InSb (F-43m, zincblende, calorimetric, 100 K) was studied experimentally, and its Debye temperature equals 235 K.